Values from experiment

As measured, ZnS0.597Se0.403 (lower-frequency of two LO modes) is found to have a zone-centre LO phonon of 234 cm⁻¹.

SrO was studied experimentally, and its zone-centre LO phonon equals 472 cm⁻¹.

ZnS0.597Se0.403 (higher-frequency of two LO modes) was studied experimentally, and its zone-centre LO phonon equals 336 cm⁻¹.

As measured, In0.2Ga0.8As (F-43m, zincblende, GaAs-type mode, 298 K) is found to have a zone-centre LO phonon of 286 cm⁻¹.